- NH4MnF4 (powder, weak ferromagnetism from canting): magnetic order (experimental) antiferromagnetic
- YCo3 (amorphous, film, nominal composition, sputtered, 4.2 K): magnetic order (experimental) ferromagnetic
- RbMnF3 (cubic perovskite): magnetic order (experimental) antiferromagnetic
- Gd5Ge2(Si0.77Sn0.23)2 (Pnma, polycrystal, Gd5Si4 type, orthorhombic type I): magnetic order (experimental) ferromagnetic
- MnS (alabandine): magnetic order (experimental) antiferromagnetic
- PrMn2Si2 (Mn moments): magnetic order (experimental) antiferromagnetic
- PrVO3 (perovskite, canted): magnetic order (experimental) antiferromagnetic
- MnTiO3 (rhombohedral, corundum-related): magnetic order (experimental) antiferromagnetic
- CrSBr (monolayer, intraplanar order): magnetic order (experimental) ferromagnetic
- CoSO4 (Pnma, β): magnetic order (experimental) antiferromagnetic
- Mn3O4 (film, electrodeposited, Zn-containing film with Mn/(Zn+Mn) = 0.95): magnetic order (experimental) ferrimagnetic
- Y(Co0.85Al0.15)2: magnetic order (experimental) ferromagnetic
- CoUS3: magnetic order (experimental) antiferromagnetic
- Cr (static spin-density wave along [100], low temperature): magnetic order (experimental) antiferromagnetic
- NdFeO3 (Pnma, weak ferromagnetic moment): magnetic order (experimental) antiferromagnetic
- Cr2S3 (trigonal): magnetic order (experimental) ferrimagnetic
- Sr14MnSb11 (I41/acd, Ca14AlSb11 type): magnetic order (experimental) ferromagnetic
- Fe1.3Ti0.7O3 (corundum structure, cation-ordered): magnetic order (experimental) ferrimagnetic
- SrTi2Zn2Fe10O22 (ceramic, Y-type hexaferrite, at room temperature): magnetic order (experimental) ferrimagnetic
- MnAu4 (I4/m, MoNi4 type): magnetic order (experimental) ferromagnetic
- YFe3 (crystalline compound, not amorphous): magnetic order (experimental) ferromagnetic
- Ca2FeReO6 (P21/c, polycrystal, monoclinic double perovskite): magnetic order (experimental) ferrimagnetic
- UNi2Si2 (I4/mmm, ThCr2Si2 type): magnetic order (experimental) antiferromagnetic
- NaMnO2 (powder, α): magnetic order (experimental) antiferromagnetic
- LaMnSi2 (Cmcm, TbFeSi2 type): magnetic order (experimental) ferromagnetic
- NdCo6Mn6 (I4/mmm, ThMn12 type): magnetic order (experimental) ferromagnetic
- La2CuO4 (antiferromagnetic samples; some samples show no magnetic ordering): magnetic order (experimental) antiferromagnetic
- Ce3TiSb5 (P63/mcm): magnetic order (experimental) antiferromagnetic
- BiCrO3 (with weak parasitic ferromagnetism): magnetic order (experimental) antiferromagnetic
- CePdGe: magnetic order (experimental) antiferromagnetic
- FeOOH (akaganéite (β)): magnetic order (experimental) antiferromagnetic
- Mn1.15Sb: magnetic order (experimental) ferromagnetic